Task: give the experimental result for BaCl2.
Answer: density 3.9 g/cm³